Q: What Néel temperature has been measured for NpPt3 (approximate, sample 2)?
A: 30 K.